formula	unit cell (measured)
Zr2Fe3Ge (P63/mmc, MgZn2 type)	a = 5.02 Å, c = 8.169 Å
TlCu5SbS2 (rohaite)	a = 7.602 Å, b = 3.801 Å, c = 20.986 Å
Mo2C (hexagonal, W2C type)	a = 3.002 Å, c = 4.724 Å
Tm(OH)3 (P63/m)	a = 6.233 Å, c = 3.501 Å
Nb77.8Sn22.2 (Pm-3n, polycrystal, β-W structure (A15), hot-pressed and annealed; nominal composition inferred from lattice parameter, 298 K)	a = 5.286 Å
Cu2SnS3	a = 5.43 Å
Cr3B4 (Ta3B4 type, orthorhombic)	a = 2.984 Å, b = 13.02 Å, c = 2.953 Å
TaV2Sn (Pm-3n, polycrystal, beta-W type)	a = 5.041 Å
Pb5(CrO4)2(PO4)2(H2O) (embreyite)	a = 9.755 Å, b = 5.636 Å, c = 7.135 Å
Pr2Ba4Cu7O15 (polycrystal, as-sintered, oxygen content nominal (15-delta))	a = 3.892 Å, b = 3.914 Å, c = 50.793 Å
Mg2Al4Si5O18 (low cordierite, 298 K)	a = 9.721 Å, b = 17.062 Å, c = 9.339 Å
K (Im-3m, bcc)	a = 5.2 Å